In the laboratory, CdY4S7 (monoclinic) shows a unit cell of a = 12.82 Å. In the laboratory, Mn2.6065Fe0.3935O4 (tetragonally distorted spinel, pseudocubic spinel cell, c/a 1.126, quenched from 1400 C in 0.001 atm O2) shows a unit cell of a = 8.196 Å. According to lab measurements, Al13Co4 (τ2, C-centred) has a unit cell of a = 39.84 Å, b = 8.148 Å, c = 32.23 Å. In the laboratory, UHg2 (P6/mmm, C32) shows a unit cell of a = 4.99 Å, c = 3.23 Å. In the laboratory, Co2Nb (Fd-3m, MgCu2 type) shows a unit cell of a = 6.777 Å. In the laboratory, Nb3B4 shows a unit cell of a = 3.305 Å, b = 14.08 Å, c = 3.137 Å. According to lab measurements, Co0.8Mg1.2SnO4 (Fd-3m, spinel) has a unit cell of a = 8.642 Å. In the laboratory, BaFe12O19 (M-type hexagonal ferrite) shows a unit cell of a = 5.89 Å, c = 23.2 Å. In the laboratory, MgCl2 (chloromagnesite, rhombohedral) shows a unit cell of a = 3.632 Å, c = 17.795 Å. In the laboratory, Bi0.3Ca1.7MnO4 (I4/mmm, K2NiF4 type) shows a unit cell of a = 3.685 Å, c = 12.08 Å. According to lab measurements, (NH4)2HPO4 (phosphammite) has a unit cell of a = 8.03 Å, b = 6.68 Å, c = 11.02 Å. According to lab measurements, BaCo0.33Ta0.67O3 (perovskite, pseudocubic one-formula cell) has a unit cell of a = 4.086 Å. In the laboratory, Ho1.32Pb1.68Ge1.67Se7 (hexagonal) shows a unit cell of a = 10.381 Å, c = 6.646 Å. In the laboratory, Cu3SbS3 (low skinnerite (γ)) shows a unit cell of a = 7.88 Å, b = 10.2 Å, c = 6.62 Å. According to lab measurements, USb2 (P4/nmm, Fe2As type) has a unit cell of a = 4.27 Å, c = 8.75 Å. In the laboratory, Fe1.08Zn0.47Mg0.20Mn0.25(SO4)2(OH)(H2O)7 (botryogen) shows a unit cell of a = 10.526 Å, b = 17.872 Å, c = 7.136 Å. In the laboratory, PbTiO3 (P4mm, tetragonal, 298 K) shows a unit cell of a = 3.905 Å, c = 4.152 Å. In the laboratory, GaN (hexagonal, 300 K) shows a unit cell of a = 3.189 Å, c = 5.182 Å. According to lab measurements, WFe2 (P63/mmc, MgZn2 type (C14)) has a unit cell of a = 4.73 Å, c = 7.7 Å. In the laboratory, Cu3B7O13Br (boracite, 295 K) shows a unit cell of a = 11.955 Å. In the laboratory, Er (P63/mmc, hexagonal close-packed) shows a unit cell of a = 3.559 Å, c = 5.595 Å. According to lab measurements, NH4Al(SO4)2 (H3_2) has a unit cell of a = 4.73 Å, c = 8.25 Å. In the laboratory, MnS2 (Pa-3, pyrite, C2) shows a unit cell of a = 6.097 Å. According to lab measurements, CuZn (CsCl type) has a unit cell of a = 2.951 Å. In the laboratory, Cu2Al2(AsO4)2(OH)4(H2O) (luetheite, monoclinic) shows a unit cell of a = 14.743 Å, b = 5.093 Å, c = 5.598 Å. In the laboratory, GdNi5 (P6/mmm, D2d) shows a unit cell of a = 4.909 Å, c = 3.965 Å. According to lab measurements, Te(OH)6(Cs3P3O9)(H2O) has a unit cell of a = 7.279 Å, b = 13.984 Å, c = 17.071 Å. According to lab measurements, Cs3H(TiO)4(SiO4)3(H2O)4 (powder, cubic, pharmacosiderite type) has a unit cell of a = 7.821 Å. In the laboratory, V3Pb (Pm-3n, film, Cr3Si type, diffusion coating on vanadium) shows a unit cell of a = 4.87 Å. According to lab measurements, In10Sn6S21 (monoclinic) has a unit cell of a = 15.566 Å, b = 3.845 Å, c = 27.578 Å. In the laboratory, DyCrB4 (298 K) shows a unit cell of b = 11.48 Å, c = 3.451 Å. According to lab measurements, S (α, orthorhombic A17, 293 K) has a unit cell of a = 10.5 Å, b = 12.94 Å, c = 24.6 Å.